Reported measurements

| compound | Young's modulus [GPa], experimental |
|---|---|
| Al6Si2O13 (ceramic, mullite, ceramic of density 2.80 g/cm3) | 150 |
| Al2O3 (298 K) | 388 |
| Ni (commercial purity, typical value) | 207 |
| SiC (ceramic, α and β mixture, sintered and post-HIP, Al sintering aid) | 430 |
| TiB2 (hexagonal) | 574 |
| W (along [110]) | 389 |
| Zn (hcp) | 108 |
| Cd (polycrystal) | 49.98 |
| SiC (P63mc, 4H) | 500 |
| Fe75P15C10 (amorphous, approximate, glassy wire) | 144 |
| Be (wire) | 250 |
| BN (ceramic, hexagonal, hot-pressed, perpendicular to pressing direction, 298 K) | 33.8 |
| Si3N4 (one of two listed values) | 310 |
| Ir (294 K) | 570 |
| Be (polycrystal, I-70A grade, slight BeO content) | 289 |
| Fe (α, along [111]) | 284 |